Experimental results

formula & method & unit cell \\
\hline
CsHgCl3 (E2_1 (perovskite type), listed as cubic) & experiment & a = 5.45 Å \\
Eu1.1Bi2S4 (P63/m, hexagonal) & experiment & a = 24.82 Å, c = 4.08 Å \\
NaHSi2O5(H2O)3 (kanemite) & experiment & a = 7.28 Å, b = 20.51 Å, c = 4.96 Å \\
Mn3Si2Te6 (hexagonal) & experiment & a = 7.029 Å \\
CdSe & experiment & a = 6.05 Å \\
La1.92Sr0.08CuO4 (oxygen-deficient) & experiment & a = 5.361 Å, b = 5.348 Å, c = 13.2 Å \\
TiSe2 (P-3m1, CdI2 type) & experiment & a = 3.54 Å \\
BaFeTi7O16 (I4/m, henrymeyerite, natural sample) & experiment & a = 10.219 Å, c = 2.963 Å \\
Li3MoO4 (cubic cell, a = b = c) & experiment & a = 4.139 Å \\
Ag0.3In3.9Te6 (I-4, polycrystal, thiogallate) & experiment & a = 6.17 Å, c = 12.34 Å \\
Nb2C (ζ, oP12) & experiment & a = 10.92 Å, b = 3.09 Å, c = 4.97 Å \\
Pd8Sb2.5As0.5 (R-3c, mertieite II, trigonal) & experiment & a = 7.517 Å, c = 43.037 Å \\
S (S7, orthorhombic) & experiment & a = 21.77 Å, b = 20.97 Å, c = 6.09 Å \\
Li6PS5I (F-43m, cubic) & experiment & a = 10.149 Å \\
ZrTe5 (orthorhombic, 298 K) & experiment & a = 3.988 Å, b = 14.502 Å, c = 13.727 Å \\
CuU3O10 (powder, hexagonal, probably subcell) & experiment & a = 3.77 Å, c = 4.17 Å \\
Cs3Ru2Cl9 (hexagonal, K3W2Cl9-related) & experiment & a = 7.22 Å, c = 17.58 Å \\
CsTb(SO4)2 (monoclinic, B2 setting, unique axis c) & experiment & a = 9.404 Å, b = 7.747 Å, c = 5.353 Å \\
TiSi & experiment & a = 3.611 Å, b = 4.96 Å \\
KMgBO3 (P213, powder) & experiment & a = 6.834 Å \\
Rb4Cu5Cl9 & experiment & a = 15.694 Å, b = 8.544 Å, c = 14.66 Å \\
Ge2Sb2Te5 (P-3m1, film, hexagonal) & experiment & a = 4.22 Å, c = 17.18 Å \\
Fe0.87Mg0.14Mn0.02Cr1.58Al0.26V0.03Ti0.07O4 (polycrystal, CaFe2O4 type, natural shocked meteorite grain) & experiment & a = 8.954 Å, b = 2.986 Å, c = 9.891 Å \\
Fe2TiO4 (Fd-3m, ulvöspinel, inverse spinel) & experiment & a = 8.535 Å \\
Eu3In2P4 (orthorhombic, 90 K) & experiment & a = 16.097 Å, b = 6.699 Å, c = 4.271 Å \\
Ni2PSn (Ni2PSn type) & experiment & b = 3.59 Å \\
TmNiGa4 (YNiAl4 type) & experiment & a = 4.039 Å, b = 15.04 Å, c = 6.538 Å \\
RuNb (β'' martensite, monoclinic, low-temperature phase) & experiment & b = 4.28 Å \\
LiAl5O8 (spinel type) & experiment & a = 7.9 Å \\
Ca3(PO4)2 (β-TCP) & experiment & a = 10.437 Å, c = 37.42 Å \\
Ca9Si6O18H2(OH)8(H2O)6 (jennite, triclinic true cell) & experiment & a = 10.593 Å, b = 7.284 Å, c = 10.839 Å \\
La0.7Ca0.3MnO3 (film, pseudocubic perovskite, pseudocubic cell, epitaxial on MgO) & experiment & a = 3.864 Å \\